Values from experiment

composition & method & bond length [Å] \\
\hline
CsI3 (shorter of two unequal bonds in triiodide ion, for I-I) & experiment & 2.83 \\
LaC2 (I4/mmm, tetragonal, for C-C, 1173 K) & experiment & 1.26 \\
Tm (P63/mmc, α (hcp), mean over the 12 nearest neighbours, for Tm-Tm, 298 K) & experiment & 3.49 \\
Ag3SbS3 (pyrargyrite, for Ag-S) & experiment & 2.45 \\
FeF3 (for Fe-F) & experiment & 1.925 \\
IrSe2 (Pnma, orthorhombic, short Se(3)-Se(4) pair, for Se-Se) & experiment & 2.57 \\
RuSb2 (Pnnm, marcasite/loellingite type, for Sb-Sb, 298 K) & experiment & 2.863 \\
NaAlSi3O8 (low albite, mean over T2O tetrahedron, Amelia, for Si-O) & experiment & 1.614 \\
NaCrSe2 (for Cr-Se) & experiment & 2.56 \\
Na0.792K0.008Ba0.2Nb0.8Ti0.2O3 (ceramic, cubic, for Nb-O) & experiment & 1.9787 \\
Po (R-3m, β-Po, stable above 327 K, for Po-Po) & experiment & 3.37 \\
ReP4 (orthorhombic, average, P atoms with three P neighbours, for P-P) & experiment & 2.196 \\
Y (P63/mmc, A3 (hcp), for Y-Y, 298 K) & experiment & 3.557 \\
PtBi2 (r, for Bi-Bi, 298 K) & experiment & 3.018 \\
Mg2UO2(CO3)3(H2O)18 (P21/c, bayleyite, uranyl bond, for U-O) & experiment & 1.79 \\
La1.5Ca0.5Co0.97Cr0.03O4 (Amm2, powder, average in-plane Co(1)-O, Co3+ site, nominal composition, excess oxygen, for Co-O, 10 K) & experiment & 1.91 \\
CaSO4(H2O)2 (gypsum, for S-O) & experiment & 1.472 \\
Pu5Ru3 (I4/mcm, W5Si3 type, shortest, for Pu-Pu) & experiment & 2.86 \\
Li (P63/mmc, hexagonal, for Li-Li) & experiment & 3.11 \\
NiF2 (mean M-X distance, for Ni-F) & experiment & 2 \\
V3Ge (Pm-3n, A15, for V-V) & experiment & 2.385 \\
Ba (Im-3m, bcc, for Ba-Ba) & experiment & 4.352 \\
AgNCO (for N-C) & experiment & 1.195 \\
CuCo2S4 (Fd-3m, powder, carrollite, tetrahedral site, for Cu-S) & experiment & 2.265 \\
K4Nb6Cl18 (within Nb6 octahedron, for Nb-Nb) & experiment & 2.91 \\
LiCl (for Li-Cl) & experiment & 2.572 \\
PbO (P4/nmm, red PbO (B10 type), for Pb-O) & experiment & 2.34 \\
AlSb (F-43m, zincblende, from lattice constant, for Al-Sb, 291 K) & experiment & 2.655 \\
RbBe2F5 (mean of 6 neighbours, for Rb-F) & experiment & 2.91 \\
Sn4As3 (R-3m, laitakarite type, within Sn double layer, for Sn-Sn) & experiment & 3.24 \\
ZrF4(H2O) (I-42d, for Zr-O) & experiment & 2.132 \\
SiO2 (α-quartz, mean Si-O distance, for Si-O) & experiment & 1.61 \\